Laboratory data

- TiB2 (ceramic, hot pressed, 98% dense, 1173 K): hardness (measured) 8.5 GPa
- InP ((111) face): hardness (measured) 4.5 GPa
- Ti0.4Zr0.6N (film, arc ion plated): hardness (measured) 31 GPa
- HfN (Fm-3m, NaCl type, indentation): hardness (measured) 16 GPa